MgZn is a metal, with no forbidden gap.

Ca5Mg4(VO4)6 possesses a forbidden gap of about 2.59 eV.

LiMgBi has a 0.4 eV forbidden gap.

It takes about 2.0 eV to lift an electron across the forbidden gap of MgGeP2.